Values from experiment

Measurements on Pu (atomization enthalpy at 298 K, 298 K) yield a cohesive energy of 84.1 kcal/mol. Measurements on Si (enthalpy of formation of gaseous atoms, 298 K) yield a cohesive energy of 108.9 kcal/mol. Measurements on Li (sublimation energy of the metal) yield a cohesive energy of 37.1 kcal/mol. Measurements on Ge (heat of sublimation, approximate) yield a cohesive energy of 85 kcal/mol. By experiment, one obtains for K (atomization enthalpy from standard state) a cohesive energy of 21.3 kcal/mol. By experiment, one obtains for Ti (enthalpy of atomization at 298 K, 298 K) a cohesive energy of 112.3 kcal/mol. By experiment, one obtains for Zr (enthalpy of atomisation at 298 K, 298 K) a cohesive energy of 145.5 kcal/mol. Measurements on Cu (heat of atomization at 298 K, 298 K) yield a cohesive energy of 81.1 kcal/mol. By experiment, one obtains for Zr (enthalpy of atomization at 298.15 K, 298 K) a cohesive energy of 145.4 kcal/mol. Measurements on Pt (0 K) yield a cohesive energy of 135 kcal/mol. Measurements on Sn (sublimation enthalpy to monatomic gas at 298 K, 298 K) yield a cohesive energy of 72 kcal/mol. Measurements on Ce (enthalpy of atomization at 298 K, 298 K) yield a cohesive energy of 101 kcal/mol. Measurements on Co (enthalpy of atomization at 300 K, 300 K) yield a cohesive energy of 102 kcal/mol. Measurements on Pt (heat of atomization at 25 C, 298 K) yield a cohesive energy of 135 kcal/mol. Measurements on Cu (heat of sublimation at 0 K, 0 K) yield a cohesive energy of 81.2 kcal/mol. Measurements on Pb (heat of formation of gaseous atoms) yield a cohesive energy of 47 kcal/mol. By experiment, one obtains for C (enthalpy of atomisation from the standard state at 298 K, 298 K) a cohesive energy of 170.9 kcal/mol. By experiment, one obtains for Ga (enthalpy of atomisation) a cohesive energy of 62 kcal/mol. By experiment, one obtains for Sm (sublimation enthalpy at 25 C, 298 K) a cohesive energy of 49.9 kcal/mol. By experiment, one obtains for CaO (experimental atomization energy per formula unit) a cohesive energy of 253.9 kcal/mol. By experiment, one obtains for Nd (hexagonal, atomization enthalpy at 298 K, 298 K) a cohesive energy of 76 kcal/mol. Measurements on InAs (four-coordinate structure) yield a cohesive energy of 145 kcal/mol. By experiment, one obtains for Au (heat of sublimation at melting point) a cohesive energy of 85.5 kcal/mol. By experiment, one obtains for Sc (atomization enthalpy at 298 K, 298 K) a cohesive energy of 90.3 kcal/mol. Measurements on Ge (heat of sublimation to monatomic gas at 298 K, 298 K) yield a cohesive energy of 88.8 kcal/mol. Measurements on Hf (heat of atomization, 300 K) yield a cohesive energy of 160 kcal/mol. By experiment, one obtains for Cu (heat of sublimation, 0 K) a cohesive energy of 82 kcal/mol. By experiment, one obtains for TlI (Pm-3m, CsCl type) a cohesive energy of 98.9 kcal/mol. Measurements on Sr (heat of vaporization to atoms) yield a cohesive energy of 39.2 kcal/mol. Measurements on Fe (enthalpy of atomization) yield a cohesive energy of 99.7 kcal/mol. Measurements on P (heat of sublimation) yield a cohesive energy of 79.8 kcal/mol. By experiment, one obtains for Sr (at 298.15 K or the melting point, not 0 K) a cohesive energy of 39.1 kcal/mol.